composition, source, volume thermal expansion coefficient [10⁻⁶/K]
MgAl2O4 (spinel), experimental, 21